Values from experiment

## Fe (bcc)
Lab-measured results
density: 7873 kg/m³

## SiO2 (amorphous, fused quartz)
Lab-measured results
density: 2196 kg/m³

## MnCl2(H2O)4 (monoclinic, 298 K)
Lab-measured results
density: 2010 kg/m³

## Li2SiO3 (theoretical density, 298 K)
Lab-measured results
density: 2530 kg/m³

## Fe0.64Ni0.36 (Invar)
Lab-measured results
density: 8000 kg/m³

## K2SO4 (orthorhombic, 298 K)
Lab-measured results
density: 2662 kg/m³

## Si (diamond, 298 K)
Lab-measured results
density: 2328 kg/m³

## C (graphite, pyrolytic, 300 K)
Lab-measured results
density: 2210 kg/m³